Laboratory data

composition	unit cell (experimental)
Fe2O3 (γ)	a = 8.32 Å
K0.49Na0.49Li0.02Nb0.98Bi0.02O3 (ceramic, perovskite, monoclinic cell)	a = 3.981 Å, b = 3.955 Å, c = 4.002 Å
H2 (hex)	a = 3.75 Å
Ni3In7 (γ brass with voids, composition uncertain, 70-72 at.% In)	a = 9.18 Å
Au25Ge4Sn11Te60 (powder, cubic, 100 K)	a = 2.988 Å
K3BAs2 (monoclinic)	c = 9.194 Å
K2PbNi(NO2)6 (cubic)	a = 10.55 Å
Tl4PbSe3 (tetragonal)	c = 12.64 Å
SrNb2O6	a = 7.722 Å, b = 5.592 Å, c = 10.989 Å
Cu3.4Fe0.6S4 (P-3m1, nukundamite)	a = 3.783 Å, c = 11.195 Å
KBH4 (rock-salt, 298 K)	a = 6.727 Å
Th7Co3 (P63mc, Th7Ni3 type)	a = 9.83 Å, c = 6.17 Å
Gd2PbS4 (cubic)	a = 8.522 Å
IrSb3 (Im-3, skutterudite, 298 K)	a = 9.253 Å
Cs2In2Sb3 (monoclinic)	a = 15.82 Å, b = 7.568 Å, c = 17.998 Å
Zr (P63/mmc, α, hcp, phase stable below 840 C)	a = 3.23 Å, c = 5.15 Å